Reported measurements

- CaMgSi2O6 (C2/c, diopside, isotropic average, natural mineral): longitudinal speed of sound (experimental) 7800 m/s
- O2 (polycrystal, γ, 44 K): longitudinal speed of sound (experimental) 1422 m/s
- Al (along [100]): longitudinal speed of sound (experimental) 6320 m/s
- Ta (Im-3m, bcc (A2)): longitudinal speed of sound (experimental) 4240 m/s
- Mg: longitudinal speed of sound (experimental) 5790 m/s
- Zn4Si2O7(OH)2(H2O) (hemimorphite, near b-c plane; along = direction cosines, along [0.005,-0.508,0.862], 298 K): longitudinal speed of sound (experimental) 5509 m/s
- SiO2 (quartz, X-cut, along a): longitudinal speed of sound (experimental) 5740 m/s
- W (polycrystal, drawn): longitudinal speed of sound (experimental) 5410 m/s
- PbNb2O6 (ceramic): longitudinal speed of sound (experimental) 3300 m/s
- Rh (Fm-3m, fcc): longitudinal speed of sound (experimental) 6194 m/s
- NH4H2PO4 (Z-cut, along c, 293 K): longitudinal speed of sound (experimental) 4300 m/s
- Tb (293 K): longitudinal speed of sound (experimental) 2920 m/s
- Ti (polycrystal, isotropic, unbounded solid, 293 K): longitudinal speed of sound (experimental) 6070 m/s
- Zn4Si2O7(OH)2(H2O) (hemimorphite, near a-c plane; along = direction cosines, along [-0.942,0.001,0.336], 298 K): longitudinal speed of sound (experimental) 5241 m/s
- Dy (P63/mmc, hcp): longitudinal speed of sound (experimental) 3000 m/s
- K0.47Na0.53NbO3 (poled along [001]C, along [001], 298 K): longitudinal speed of sound (experimental) 5490 m/s
- AsSe4 (amorphous): longitudinal speed of sound (experimental) 2000 m/s
- SiO2 (amorphous, 293 K): longitudinal speed of sound (experimental) 5968 m/s
- Zn4Si2O7(OH)2(H2O) (hemimorphite, near a-c plane; along = direction cosines, along [0.632,-0.013,-0.775], 298 K): longitudinal speed of sound (experimental) 5837 m/s
- Bi2Te2.7Se0.3 (polycrystal, nominal composition, Te-deficient, n-type): longitudinal speed of sound (experimental) 2666.7 m/s
- NH4H2PO4 (Z cut, along c, 293 K): longitudinal speed of sound (experimental) 4300 m/s
- Nd (293 K): longitudinal speed of sound (experimental) 2720 m/s
- W (annealed, 298 K): longitudinal speed of sound (experimental) 5220 m/s
- Al: longitudinal speed of sound (experimental) 6490 m/s